Q: What unit cell has been measured for HfP2O7 (Pa-3, cubic)?
A: a = 24.63 Å.

Q: What unit cell has been measured for Cu2FeSnSe4 (tetragonal)?
A: a = 5.694 Å.

Task: give the experimental result for YBa2Cu2.91Fe0.06Al0.03O6.94 (ceramic, 123, orthorhombic).
Answer: unit cell a = 3.864 Å, b = 3.89 Å, c = 11.679 Å

Q: What unit cell has been measured for Ni51.1Mn24.9Ga24.0 (298 K)?
A: a = 5.83 Å.

Task: give the experimental result for GeNb3S6 (2H-NbS2 superstructure, hexagonal).
Answer: unit cell a = 5.767 Å, c = 13.518 Å

Task: give the experimental result for SrAlSi4N7 (orthorhombic).
Answer: unit cell a = 11.742 Å, b = 21.391 Å, c = 4.966 Å

Q: What unit cell has been measured for Sm0.4Tm0.6S (film)?
A: a = 5.64 Å.

Task: give the experimental result for LiVO3 (monoclinic cell).
Answer: unit cell b = 8.406 Å, c = 5.874 Å

Task: give the experimental result for CsNO3 (hexagonal).
Answer: unit cell c = 7.68 Å

Q: What unit cell has been measured for SmAl12O18N (hexagonal)?
A: c = 21.948 Å.

Task: give the experimental result for La (P63/mmc, hcp, 298 K).
Answer: unit cell a = 3.762 Å

Q: What unit cell has been measured for SrUF6 (LaF3 type)?
A: a = 4.103 Å, c = 7.29 Å.

Q: What unit cell has been measured for LaRuSn3 (LaRuSn3 type)?
A: a = 9.773 Å.

Task: give the experimental result for Ta11Ge4Te22 (orthorhombic).
Answer: unit cell a = 6.439 Å

Task: give the experimental result for Fe (Im-3m, β (bcc), 1070 K).
Answer: unit cell a = 2.91 Å

Q: What unit cell has been measured for Mn(OH)2 (P-3m1, brucite type)?
A: a = 3.322 Å.